Measured properties

formula & method & cohesive energy [kJ/mol] \\
\hline
K (atomisation enthalpy at 298 K, 298 K) & experiment & 90 \\
La (enthalpy of atomization at 298 K, 298 K) & experiment & 435 \\